Measured properties

Experiments find that Fe (γ, 6.0 at% C, for C, 1023 to 1573 K) has a diffusion prefactor D0 of 0.07 cm²/s. Experiments find that U (bcc, for U) has a diffusion prefactor D0 of 0.0012 cm²/s.